Reported measurements

As measured, CrSi2 (P6222, C40, 50 g load) is found to have a microindentation hardness of 1131 kgf/mm².